Experimental results

compound, source, electron mass [m_e]
In0.5Ga0.5As, measured, 0.041
"Si (density-of-states, all valleys, 300 K)", measured, 1.09
"Ge (7.7e+18 carriers per cm³, n-type, P-doped, cyclotron mass at Fermi level, transverse, 1.6 to 35 K)", measured, 0.08
"Ge (Fd-3m, diamond, longitudinal)", measured, 1.57
"SiC (P63mc, 4H, M-L direction, along c)", measured, 0.33
Si (longitudinal), measured, 0.916
"Si (band curvature, transverse, 298 K)", measured, 0.192
"Si (average over crystal directions, 300 K)", measured, 0.4
"In2Te3 (α, 556 K)", measured, 0.67
La3S4 (298 K), measured, 3.6
"Si (Fd-3m, diamond, density-of-states, 300 K)", measured, 1.09
"ZnO (film, 4e+19 carriers per cm³, bare mass)", measured, 0.26
"ZnO (2e+18 carriers per cm³, hexagonal, along c)", measured, 0.22
InSb (10 K), measured, 0.015
"ZnS (P63mc, wurtzite)", measured, 0.287
"ZnS (F-43m, zincblende, average mass at zone centre)", measured, 0.34
"InSb (zone-centre band edge, estimated for 0 K, 0 K)", measured, 0.014
"CdSb (orthorhombic, longitudinal)", measured, 0.14
"GaN (average over x, y, z directions, 300 K)", measured, 0.19
"Ge (Fd-3m, diamond, longitudinal, 4.2 K)", measured, 1.58
InAs (mean value), measured, 0.02
"PbSe (Fm-3m, NaCl-type, density-of-states)", measured, 0.048
"GaP (F-43m, zincblende)", measured, 0.34
"PbTe (longitudinal, 0 K)", measured, 0.24
InAs (intrinsic bulk crystal), measured, 0.024
"Bi0.886Sb0.114 (1.6e+12 carriers per cm³, n-type, maximum cyclotron mass in C2 plane)", measured, 0.034
"WO3 (approximate value, 298 K)", measured, 0.9
GaAs (central valley), measured, 0.063
InAs (averaged effective mass), measured, 0.023
GaAs (direct gap minimum), measured, 0.066
CdTe (conduction band edge), measured, 0.093
"P (black phosphorus, cyclotron mass, field perpendicular to ac plane, 10.4 meV)", measured, 0.33